| composition | Debye temperature [K], measured |
|---|---|
| Nb0.5Zr0.5 (Im-3m, bcc, calorimetric) | 238 |
| Nd (elastic, 298 K) | 154 |
| NaCl (Fm-3m, NaCl type, from X-ray Debye-Waller factors, diffraction) | 278 |
| W (derived from measured sound speeds, elastic) | 349 |
| Ge (approximate, rounded value) | 360 |
| Nb (from data between 3 K and about Tc, calorimetric) | 241 |
| InSb (F-43m, polycrystal, zincblende, calorimetric, 273 K) | 161 |
| Ba8Ga16Sn30 (type-I clathrate, elastic) | 218 |